[lab-measured] Mg2Tl (incongruent): melting point = 392 °C
[lab-measured] GdB6 (Pm-3m, cubic, CsCl type): melting point = 2510 °C
[lab-measured] KCN: melting point = 623 °C
[lab-measured] TlCl (cubic): melting point = 427 °C
[lab-measured] Mg: melting point = 647.5 °C
[lab-measured] LiOH (tetragonal): melting point = 462 °C
[lab-measured] KLi2(OH)3 (incongruent): melting point = 312 °C
[lab-measured] TiC0.5N0.5 (solid solution, melting maximum): melting point = 3180 °C
[lab-measured] Li2Hg (incongruent): melting point = 373 °C
[lab-measured] Y2O3: melting point = 2380 °C
[lab-measured] La3In5 (congruent): melting point = 1185 °C
[lab-measured] Sn3SI4 (incongruent): melting point = 330 °C